Q: What Néel temperature has been measured for FeF3 (rhombohedral, ReO3-derived)?
A: 363 K.

Task: give the experimental result for FeSn2 (I4/mcm, CuAl2 type (C16)).
Answer: Néel temperature 384 K

Q: What Néel temperature has been measured for CuFeS2?
A: 815 K.

Q: What Néel temperature has been measured for NiCl2 (pristine, not intercalated)?
A: 52.3 K.

Task: give the experimental result for CsMn0.983Cu0.017Cl3(H2O)2.
Answer: Néel temperature 4.61 K

Q: What Néel temperature has been measured for Na2RuO3 (C2/m)?
A: 30 K.

Task: give the experimental result for Tb (P63/mmc, hcp, to helical state).
Answer: Néel temperature 230 K

Task: give the experimental result for Fe9(PO4)O8.
Answer: Néel temperature 217 K